Si3N4 | measured | density 3.17 g/cm³
CaTiSiO5 (sphene, printed as specific gravity) | measured | density 3.52 g/cm³
Ca2Al2Si3O10(OH)2 (prehnite, approximate, natural mineral) | measured | density 2.91 g/cm³
Zn2(SeO3)Cl2 (Pccn, sophiite, from X-ray cell) | measured | density 3.64 g/cm³
CsBH4 (fcc, 298 K) | measured | density 2.404 g/cm³
K2(UO2)2(VO4)2(H2O)3 (carnotite) | measured | density 4.95 g/cm³
KNa2Al4(B2O5)3Cl3(H2O)13 (satimolite) | measured | density 2.1 g/cm³
Pb (293 K) | measured | density 11.2 g/cm³
CdTe (F-43m, powder, ZnS type (cubic), 301 K) | measured | density 5.858 g/cm³
Ca6(SiO4)(Si2O7)(OH)2 (dellaite) | measured | density 2.97 g/cm³
MgSiO3 (enstatite) | measured | density 3.25 g/cm³
PbSO4 (anglesite) | measured | density 6.38 g/cm³